Experimental results

[lab-measured] AgMg (50.19 at.% Mg, for Mg, 1073.8 K): diffusion coefficient = 3.36e-09 cm²/s
[lab-measured] CoFe2O4 (spinel, self-diffusion, for Co, 1453 K): diffusion coefficient = 4.4e-11 cm²/s
[lab-measured] Zn0.103Mn0.018Cu0.879 (fcc, main ternary interdiffusion coefficient, Cu solvent-fixed frame, for Zn, 1123 K): diffusion coefficient = 1.82e-09 cm²/s
[lab-measured] Fe (for N, 293 K): diffusion coefficient = 9e-17 cm²/s
[lab-measured] Fe (α, interstitial diffusion, for C, 773 K): diffusion coefficient = 2.4e-08 cm²/s
[lab-measured] Ge (for Ge, 1123 K): diffusion coefficient = 5e-13 cm²/s
[lab-measured] Cu1.95Se (interdiffusion against Cu1.95Ag0.05Se, for Ag, 438 K): diffusion coefficient = 1.1e-06 cm²/s
[lab-measured] Zn0.103Mn0.018Cu0.879 (fcc, main ternary interdiffusion coefficient, Cu solvent-fixed frame, for Mn, 1123 K): diffusion coefficient = 1.46e-09 cm²/s
[lab-measured] MgO (for Ni, 1273 K): diffusion coefficient = 9.2e-14 cm²/s
[lab-measured] PrBaCo2O5 (double perovskite, self-diffusion, oxygen excess O5+delta, for O, 873 K): diffusion coefficient = 6.4e-09 cm²/s
[lab-measured] Co1.8Mn1.2O4 (for O, 973 K): diffusion coefficient = 8e-13 cm²/s
[lab-measured] TiO2 (for O, 1123 K): diffusion coefficient = 1e-14 cm²/s